Laboratory data

| formula | static permittivity, experimental |
|---|---|
| ZnAl2O4 (Fd-3m, ceramic, spinel, microwave frequency, spark plasma sintered) | 8.71 |
| ZnS (cubic) | 8.9 |
| La2Ti2O7 (ceramic, monoclinic) | 35 |
| PbMg0.1333Nb0.2667Zr0.25Ti0.35O3 (ceramic, Mn-doped, <001> textured 93%, contains 3% BaTiO3 templates, along [001]) | 3700 |